Measured properties

Researchers measured Ta (273 to 373 K) and found that its linear thermal expansion coefficient is 6.57 10⁻⁶/K. Researchers measured La0.82Sr0.16Mn0.7Ni0.3O3 and found that its linear thermal expansion coefficient is 11.4 10⁻⁶/K.